Laboratory data

Task: give the experimental result for LiTaO3 (constant stress (free), along polarisation direction, along c).
Answer: static permittivity 47

Q: What static permittivity has been measured for Te (along c, 298 K)?
A: 54.

Task: give the experimental result for Ba4La4.6667Sm4.6667Ti18O54 (ceramic, microwave frequency).
Answer: static permittivity 87

Task: give the experimental result for SiO2 (amorphous, fused silica, at 50 Hz to 100 MHz, 293 to 423 K).
Answer: static permittivity 3.8

Q: What static permittivity has been measured for Ba4.2Sm4.6Nd4.6Ti18O54 (ceramic, microwave frequency)?
A: 86.

Q: What static permittivity has been measured for BaMgF4 (clamped, eps11, along a)?
A: 14.

Task: give the experimental result for LiNbO3 (constant strain (clamped), along a).
Answer: static permittivity 45

Q: What static permittivity has been measured for C (diamond, substrate material)?
A: 5.7.

Q: What static permittivity has been measured for Gd2O3 (film, cubic, thin film)?
A: 16.

Task: give the experimental result for Pb(Zn0.3067Nb0.6133Ti0.08)O3 (rhombohedral, constant stress, poled along the measured direction, along [111]).
Answer: static permittivity 2150

Q: What static permittivity has been measured for Ca15SrLi18Sm12Nd12Ti63O187 (ceramic, microwave frequency)?
A: 123.

Task: give the experimental result for Yb2O3 (at 0.5 to 1.5 MHz, 293 K).
Answer: static permittivity 13